Measured properties

Al2O3 (high purity, at 2.46 GHz, 295 K) by measurement -> static permittivity 9
Bi0.5Na0.5Ti0.95Mn0.05O3 (film, perovskite, at 100 kHz, sol-gel film on LaNiO3/Si, some pores, 298 K) by measurement -> static permittivity 314
Fe2O3 (α, along c, 298 K) by measurement -> static permittivity 21
(PbMg0.3333Nb0.6667O3)0.655(PbTiO3)0.345 (ceramic, eps33, constant stress, along poling axis) by measurement -> static permittivity 4950